In the laboratory, ZrAl2 (P63/mmc, C14, MgZn2 type Laves phase, for Al-Al) shows a bond length of 2.64 Å.
In the laboratory, K2CuCl4(H2O)2 (water, for O-H) shows a bond length of 0.966 Å.
According to lab measurements, PdAs2 (pyrite type, for Pd-As, 298 K) has a bond length of 2.498 Å.
In the laboratory, (Mn0.983Fe0.017)2O3 (Ia-3, cubic bixbyite, mixed Mn/Fe 8(a) site, for Mn-O, 298 K) shows a bond length of 2.003 Å.
According to lab measurements, C (C60 fullerite, fcc, C=C double bond within the C60 molecule, for C-C) has a bond length of 1.4 Å.
In the laboratory, Li2Si2O5 (mean over LiO4 tetrahedron, for Li-O) shows a bond length of 1.94 Å.
According to lab measurements, Cu2(OH)3I (P21/m, botallackite type, shortest Cu-OH distance, Cu(I) site, for Cu-O) has a bond length of 1.96 Å.
According to lab measurements, B4C (R-3m, rhombohedral, for B-C) has a bond length of 1.64 Å.
According to lab measurements, K2PbCo(NO2)6 (for Pb-O) has a bond length of 2.782 Å.
According to lab measurements, NaAl(SO4)2(H2O)12 (alum, water H2O(2), first H, riding-motion corrected, for O-H) has a bond length of 1.009 Å.
According to lab measurements, Mg0.3Fe0.7SiO3 (ferrohypersthene (orthopyroxene), mean of 4 bonds, SiA site, for Si-O) has a bond length of 1.628 Å.
According to lab measurements, WSBr4 (P21/c, for W-S) has a bond length of 2.08 Å.